Laboratory data

## AgIO4 (tetragonal)
Measured results
density: 5.57 g/cm³

## In0.90Sb0.90Zn0.10S0.10 (F-43m, powder, sphalerite, calculated from lattice parameter, 293 K)
Measured results
density: 5.514 g/cm³

## CaZrAl9O15(BO3) (painite, from specific gravity)
Measured results
density: 4.01 g/cm³

## Pd (specific gravity of solid metal)
Measured results
density: 12 g/cm³

## HgI2 (tetragonal, 300 K)
Measured results
density: 6.4 g/cm³

## Sn2.9Pb0.1Bi2Se6 (orthorhombic, calculated from X-ray cell)
Measured results
density: 6.808 g/cm³

## Al2O3 (R-3c, corundum, natural blue sapphire, Burma)
Measured results
density: 4.002 g/cm³

## Ag2CO3 (298 K)
Measured results
density: 6.08 g/cm³

## Tb2S3 (orthorhombic)
Measured results
density: 6.35 g/cm³

## PrBr3 (Ce-doped)
Measured results
density: 5.3 g/cm³

## NaIO4 (tetragonal)
Measured results
density: 4.12 g/cm³

## Se (red, 298 K)
Measured results
density: 4.47 g/cm³